Experimental results

Y (α, at 90% of melting temperature, for N) by measurement -> diffusion coefficient 5.3e-06 cm²/s